Values from experiment

formula	effective paramagnetic moment (measured) [μB]
Tb2(SO4)3 (for Tb, 293 to 630 K)	9.63
PrPt2Si2 (for Pr)	3.46
NdS (Fm-3m, cubic, for Nd)	3.62
Ho (hcp, for Ho)	10.4
UCoGe (for U)	1.93
Tb(Ni0.4Co0.6)2B2C (for Tb)	9.9
Fe0.88Co0.12Si	0.94
PrRu4P12 (skutterudite, Curie-Weiss fit 150-300 K, for Pr)	3.84
Cr(NH3)6I2 (for Cr, 295 K)	4.88
Fe0.02TaSe2 (4Hb, for Fe, along c)	4.4
CrCl2(H2O)4 (for Cr, 298 K)	4.95
UPd2Al3 (Curie-Weiss fit above 500 K, for U, along [11-20])	3.6